Values from experiment

| compound | bond length [Å], lab-measured |
|---|---|
| Sr9Ca(PO4)6Cl2 (P63/m, chlorapatite, Eu2+-doped, Sr(II) site, for Sr-Cl) | 3.1 |
| Pb (Fm-3m, fcc, for Pb-Pb, 298 K) | 3.5 |